formula	static permittivity (measured)
Tl2Mn2(SO4)3 (P213, langbeinite, at 10 kHz)	14.7